- SiO2 (amorphous, film, proton, from ion drift mobility, for H): activation energy of diffusion (experimental) 0.73 eV
- Si (interstitial diffusion, intrinsic Si, combined fit of two data sets, for Mn, 287 to 1473 K): activation energy of diffusion (experimental) 0.71 eV
- Ti (Im-3m, β, above about 1200 C, for Nb): activation energy of diffusion (experimental) 3.0138 eV
- Pb (Fm-3m, fcc, lattice self-diffusion, for Pb): activation energy of diffusion (experimental) 1.13 eV
- Si (intrinsic, neutral-vacancy term, for Sb): activation energy of diffusion (experimental) 3.65 eV
- NaBr (for Na, 842 to 1033 K): activation energy of diffusion (experimental) 1.29 eV
- Ge (approximate, trap-assisted two-stream diffusion, for Fe): activation energy of diffusion (experimental) 1 eV
- Ca0.67Na0.33Al1.67Si2.33O8 (plagioclase, in air, for Dy, along perpendicular to [010]): activation energy of diffusion (experimental) 4.7779 eV